Measurements on VO2 (P42/mnm, rutile, 453 K) yield a unit cell of a = 4.53 Å, c = 2.869 Å. By experiment, one obtains for Ag2BaSnSe4 (orthorhombic) a unit cell of b = 7.499 Å. Measurements on Sm3Ga5O12 (Ia-3d, garnet) yield a unit cell of a = 12.42 Å. Measurements on ThGe (Fm-3m, NaCl type) yield a unit cell of a = 6.033 Å. By experiment, one obtains for TmGaZn5O8 (R-3m, (1,5)-type) a unit cell of a = 3.314 Å, c = 56.5 Å. By experiment, one obtains for Nd2O3 (monoclinic high-temperature modification) a unit cell of a = 14.32 Å, b = 3.68 Å, c = 9.02 Å. Measurements on Hg0.3Ga1.8Se3 (defect sphalerite, 90 mol% Ga2Se3 in 3HgSe-Ga2Se3) yield a unit cell of a = 5.484 Å. Measurements on Er (P63/mmc, hcp, 293 K) yield a unit cell of a = 3.56 Å. By experiment, one obtains for Pb3Bi0.1Nb2O8.15 a unit cell of a = 7.457 Å, c = 48.174 Å. By experiment, one obtains for CuGaSe2 (I-42d, chalcopyrite, 300 K) a unit cell of a = 5.61 Å. By experiment, one obtains for Ca3(SO3)2(SO4)(H2O)12 (R-3c, orschallite) a unit cell of a = 11.35 Å, c = 28.321 Å. Measurements on Ni11As8 (maucherite) yield a unit cell of a = 6.87 Å, c = 21.81 Å. Measurements on Th2Zn (I4/mcm, C16) yield a unit cell of a = 7.62 Å, c = 5.64 Å. Measurements on MnB (orthorhombic) yield a unit cell of a = 4.147 Å, b = 5.561 Å, c = 2.977 Å. By experiment, one obtains for Ag2S (acanthite) a unit cell of a = 7.87 Å, b = 6.91 Å, c = 4.23 Å. By experiment, one obtains for Mn (I4/mmm, γ, face-centered tetragonal, rapidly cooled to room temperature, face-centered cell) a unit cell of a = 3.78 Å, c = 3.52 Å.